Measured properties

As measured, HgBa2CaCu2O6 (polycrystal, Hg-1212, near-optimal doping, oxygen content 6+delta) is found to have a superconducting temperature of 124 K.